Values from experiment

Task: give the experimental result for GaTe (film, from photocurrent half-maximum wavelength, photoconductivity spectra).
Answer: temperature slope of the gap -0.45 meV/K

Task: give the experimental result for GaSe (thermoreflectance).
Answer: temperature slope of the gap -0.549 meV/K

Task: give the experimental result for InSb (100 to 300 K).
Answer: temperature slope of the gap -0.29 meV/K

Q: What temperature slope of the gap has been measured for ZnS (P63mc, wurtzite)?
A: -0.38 meV/K.

Q: What temperature slope of the gap has been measured for Si (amorphous, linear coefficient above 300 K)?
A: -0.42 meV/K.

Q: What temperature slope of the gap has been measured for SbSI (Pna21, ferroelectric, direct gap, below the Curie temperature, absorption)?
A: -2.2 meV/K.

Task: give the experimental result for CuInTe2 (77 to 290 K).
Answer: temperature slope of the gap -0.24 meV/K

Task: give the experimental result for GaAs.
Answer: temperature slope of the gap -0.43 meV/K

Q: What temperature slope of the gap has been measured for GaAs (linear fit around 300 K, 300 K)?
A: -0.51 meV/K.

Q: What temperature slope of the gap has been measured for ZnS (F-43m, sphalerite)?
A: -0.36 meV/K.

Task: give the experimental result for ZnS (F-43m, sphalerite).
Answer: temperature slope of the gap -0.53 meV/K

Task: give the experimental result for GaN (P63mc, film, wurtzite, exciton energies, linear region above 200 K, on sapphire (0001), photoreflectance, 200 to 300 K).
Answer: temperature slope of the gap -0.37 meV/K

Q: What temperature slope of the gap has been measured for Si (linear fit to experimental gap data)?
A: -0.284 meV/K.

Task: give the experimental result for SbSI (Pnma, paraelectric, paraelectric region, above 22 C, optical absorption).
Answer: temperature slope of the gap -0.9 meV/K

Task: give the experimental result for AgGaS2 (I-42d, absorption).
Answer: temperature slope of the gap -0.485 meV/K

Q: What temperature slope of the gap has been measured for Ge (thermal gap, from conductivity)?
A: -0.4 meV/K.

Task: give the experimental result for Mg2Si.
Answer: temperature slope of the gap -0.64 meV/K

Task: give the experimental result for SnO2 (P42/mnm, rutile, natural crystal, optical gap, optical absorption, 80 to 415 K).
Answer: temperature slope of the gap -0.6 meV/K

Q: What temperature slope of the gap has been measured for In2Se3 (α)?
A: -0.4 meV/K.

Task: give the experimental result for GaP (indirect, optical absorption edge).
Answer: temperature slope of the gap -0.55 meV/K

Q: What temperature slope of the gap has been measured for CdS (wurtzite)?
A: -0.52 meV/K.

Task: give the experimental result for CdTe (from extrapolation, reflectance).
Answer: temperature slope of the gap -0.3 meV/K

Task: give the experimental result for InSb (F-43m, zincblende, 77 to 300 K).
Answer: temperature slope of the gap -0.275 meV/K

Q: What temperature slope of the gap has been measured for GaP (optical absorption edge, 80 to 300 K)?
A: -0.55 meV/K.

Q: What temperature slope of the gap has been measured for GaSb (zincblende)?
A: -0.4 meV/K.

Q: What temperature slope of the gap has been measured for PbTe?
A: 0.43 meV/K.

Task: give the experimental result for Hg0.774Cd0.226Te (optical absorption, 4.2 to 300 K).
Answer: temperature slope of the gap 0.29 meV/K

Task: give the experimental result for ZnS.
Answer: temperature slope of the gap -0.5 meV/K

Q: What temperature slope of the gap has been measured for Te (from absorption edge, low accuracy, optical absorption edge shift, 78 to 402 K)?
A: -0.07 meV/K.